Measured properties

As measured, Al2O3 (ceramic, Lucalox, 99.8% Al2O3, <0.2% voids) is found to have a longitudinal speed of sound of 10.95 km/s.
As measured, MgSiO3 (R-3, akimotoite) is found to have a longitudinal speed of sound of 10.1 km/s.
As measured, W (cubic, along [111], 298 K) is found to have a longitudinal speed of sound of 5.11 km/s.
NaBrO3 (cubic, Hill average of single-crystal constants, adiabatic, 300 K) was studied experimentally, and its longitudinal speed of sound equals 3.945 km/s.
Tm2O3 (Ia-3, polycrystal, Mn2O3 type, 96% dense, 293 K) was studied experimentally, and its longitudinal speed of sound equals 5.008 km/s.
MgSiO3 (Pbca, polycrystal, orthoenstatite, extrapolated to zero pressure from 20-40 kbar) was studied experimentally, and its longitudinal speed of sound equals 8.237 km/s.
As measured, La is found to have a longitudinal speed of sound of 2.8 km/s.
As measured, NaCl (Fm-3m, rock salt, bulk (plate) velocity, X-cut, along [100]) is found to have a longitudinal speed of sound of 4.78 km/s.
As measured, CaCO3 (calcite) is found to have a longitudinal speed of sound of 6.32 km/s.
SiO2 (quartz) was studied experimentally, and its longitudinal speed of sound equals 6.038 km/s.
InSb (along [100], 293 K) was studied experimentally, and its longitudinal speed of sound equals 3.39 km/s.
As measured, V (along [100], 293 K) is found to have a longitudinal speed of sound of 6.15 km/s.
FeAl2O4 (Fd-3m, polycrystal, spinel, Hill average from single-crystal data) was studied experimentally, and its longitudinal speed of sound equals 8.67 km/s.
ErBa2Cu3O6.9 (ceramic, 123, corrected for porosity, at 10 MHz, 80 K) was studied experimentally, and its longitudinal speed of sound equals 4.44 km/s.
MnO (Fm-3m, rock salt, Hill average from single-crystal constants, 303 K) was studied experimentally, and its longitudinal speed of sound equals 6.828 km/s.
As measured, Mg3Al2(SiO4)3 (pyrope, 298 K) is found to have a longitudinal speed of sound of 8.96 km/s.
As measured, InSb (298 K) is found to have a longitudinal speed of sound of 3.66 km/s.
YAlO3 (polycrystal, perovskite structure) was studied experimentally, and its longitudinal speed of sound equals 8.12 km/s.
As measured, Mg2SiO4 (Fd-3m, ringwoodite, anhydrous) is found to have a longitudinal speed of sound of 9.79 km/s.
GaP (along [111], 300 K) was studied experimentally, and its longitudinal speed of sound equals 6.648 km/s.
As measured, CaO (Fm-3m, rock salt, Hill average of single-crystal constants, 273 K) is found to have a longitudinal speed of sound of 7.933 km/s.
Al2O3 (R-3c, α-Al2O3, Hill average of single-crystal constants, 300 K) was studied experimentally, and its longitudinal speed of sound equals 10.857 km/s.
As measured, InP (F-43m, zincblende, derived from measured stiffnesses and density, along [110], 300 K) is found to have a longitudinal speed of sound of 5.09 km/s.
As measured, Cs2S2O6 (hexagonal, Hill average of single-crystal constants, 293 K) is found to have a longitudinal speed of sound of 2.681 km/s.
Pd (quasi-isotropic, 298 K) was studied experimentally, and its longitudinal speed of sound equals 4.599 km/s.
Pb2MoO5 (along a) was studied experimentally, and its longitudinal speed of sound equals 2.96 km/s.
V (cubic, 0 K) was studied experimentally, and its longitudinal speed of sound equals 6.078 km/s.
As measured, MgGeO3 (R-3, polycrystal, ilmenite structure) is found to have a longitudinal speed of sound of 7.97 km/s.
As measured, RbBr (298 K) is found to have a longitudinal speed of sound of 2.58 km/s.
As measured, SiO2 (amorphous, fused quartz) is found to have a longitudinal speed of sound of 6 km/s.
PbMoO4 (298 K) was studied experimentally, and its longitudinal speed of sound equals 3.83 km/s.
As measured, LiNbO3 (along 46 deg rotated Y-cut normal) is found to have a longitudinal speed of sound of 7.08 km/s.